formula & method & bond length [Å] \\
\hline
MnTe2 (Pa-3, pyrite, for Mn-Te) & experiment & 2.89 \\
Ne (Fm-3m, fcc, for Ne-Ne) & experiment & 3.13 \\
Tb2(Pt(CN)4)3(H2O)21 (intra-chain Pt-Pt stacking distance, for Pt-Pt) & experiment & 3.181 \\
Rb (for Rb-Rb) & experiment & 4.84 \\
SnO (black tetragonal, for Sn-O) & experiment & 2.21 \\
MgAl3BSiO9 (Pnma, grandidierite, mean over MgO5 polyhedron, 2.7% Fe on Mg site, for Mg-O, 873 K) & experiment & 2.0407 \\
Dy2OSe2 (P21/c, monoclinic, Dy2 site, single shortest Dy-O distance, for Dy-O) & experiment & 2.26 \\
CeGa2 (AlB2 type, for Ce-Ga) & experiment & 3.3 \\
PbS (Fm-3m, rock-salt, for Pb-S) & experiment & 2.98 \\
Na(HSO4)(H2SO4)2 (mean, unprotonated O, H2SO4 tetrahedra, for S-O) & experiment & 1.422 \\
Mg2SiO4 (Pnma, forsterite, mean over Mg(2) octahedron, for Mg-O, 803 K) & experiment & 2.143 \\
AgNpO2(SeO3) (β, Np(2) neptunyl bond, for Np-O) & experiment & 1.853 \\
VO2 (P42/mnm, rutile, above the metal-insulator transition, for V-O) & experiment & 1.94 \\
Ca3Fe2Si3O12 (Ia-3d, andradite (garnet), shorter of two Ca-O distances, for Ca-O) & experiment & 2.358 \\
NH4F (P63mc, wurtzite, for N-F) & experiment & 2.71 \\
(H3O)Fe3(HPO4)2(H2PO4)6(H2O)4 (C2/c, average, hydroxyl oxygen, for P-O) & experiment & 1.587 \\
BaBr2 (PbCl2 type, mean over 9 neighbours, for Ba-Br) & experiment & 3.38 \\
AuAg3Te2 (petzite, shortest, for Au-Ag) & experiment & 3.09 \\
Y2SiO5 (C2/c, monoclinic C2/c, mean, 7-coordinated Y(I) site, for Y-O) & experiment & 2.308 \\
SbCl3F2 (terminal F, tetramer, for Sb-F) & experiment & 1.97 \\
Mg2GeS4 (olivine, mean octahedral M-X distance, for Mg-S) & experiment & 2.588 \\
Ag (for Ag-Ag, 298 K) & experiment & 2.89 \\
ErCo2Si2 (I4/mmm, ThCr2Si2 type, for Si-Si) & experiment & 2.488 \\
WO3 (powder, monoclinic, shorter of two W-O shells in distorted octahedron, untreated sample, for W-O) & experiment & 1.762 \\